## VB2 (hexagonal)
Lab-measured results
Young's modulus: 510 GPa

## Bi0.5Sb1.5Te3 (polycrystal, zone melted, parallel to growth direction)
Lab-measured results
Young's modulus: 59 GPa